Laboratory data

Task: give the experimental result for La2Ti2O7.
Answer: unit cell a = 7.8 Å, b = 5.54 Å, c = 13.01 Å

Task: give the experimental result for XeF6 (II (orthorhombic)).
Answer: unit cell a = 17.01 Å, b = 12.04 Å, c = 8.57 Å

Q: What unit cell has been measured for PbI2 (hexagonal layered)?
A: a = 4.557 Å, c = 6.979 Å.

Q: What unit cell has been measured for LaC2 (body-centred tetragonal)?
A: a = 3.94 Å, c = 6.572 Å.

Task: give the experimental result for Ca2(BN2)Cl (orthorhombic).
Answer: unit cell b = 3.903 Å

Q: What unit cell has been measured for Ca (fcc)?
A: a = 5.576 Å.

Task: give the experimental result for LaNi3.55Co0.75Mn0.4Al0.3.
Answer: unit cell a = 5.061 Å

Q: What unit cell has been measured for Rh3Ti (Pm-3m, Cu3Au type)?
A: a = 3.822 Å.

Task: give the experimental result for TiFeGe (polycrystal, TiFeSi type).
Answer: unit cell a = 7.12 Å, b = 11.022 Å, c = 6.405 Å

Q: What unit cell has been measured for NdNa5(WO4)4 (I41/a)?
A: a = 11.559 Å, c = 11.453 Å.

Q: What unit cell has been measured for CeN (Fm-3m, rocksalt)?
A: a = 5.022 Å.

Q: What unit cell has been measured for Gd (P63/mmc, hcp, 293 K)?
A: a = 3.634 Å, c = 5.784 Å.

Q: What unit cell has been measured for GaP (F-43m, zincblende, table headed low temperature)?
A: a = 5.45 Å.

Q: What unit cell has been measured for La0.8Ca0.2Fe0.8Mn0.2O3 (orthorhombic)?
A: a = 5.502 Å, b = 5.512 Å, c = 7.79 Å.

Task: give the experimental result for RbHS3O10 (orthorhombic).
Answer: unit cell a = 8.914 Å, b = 10.953 Å, c = 8.394 Å

Q: What unit cell has been measured for Ba8Ag5Ge41 (clathrate type I, 298 K)?
A: a = 10.839 Å.

Q: What unit cell has been measured for ZrO2 (tetragonal, high-temperature phase)?
A: a = 3.64 Å, c = 5.27 Å.

Task: give the experimental result for AlN (P63mc, wurtzite).
Answer: unit cell a = 3.112 Å, c = 4.981 Å

Q: What unit cell has been measured for Ba7.96Ga15.9Sn30.1 (I-43m, 4.3e+19 carriers per cm³, type-VIII clathrate, n-type, 300 K)?
A: a = 11.593 Å.

Task: give the experimental result for U2Mo (I4/mmm, MoSi2 type).
Answer: unit cell a = 3.427 Å, c = 9.854 Å

Q: What unit cell has been measured for NiSb (P63/mmc, breithauptite, NiAs type)?
A: a = 3.907 Å.

Q: What unit cell has been measured for LiTiO2 (LiFeO2 structure)?
A: a = 4.14 Å.

Task: give the experimental result for Fe2(MoO4)3 (monoclinic, space group setting P21/a).
Answer: unit cell a = 15.707 Å, b = 9.231 Å, c = 18.204 Å

Q: What unit cell has been measured for (Lu0.25Y0.75)3Al5O12 (lightly Pr-doped, nominal composition)?
A: a = 11.986 Å.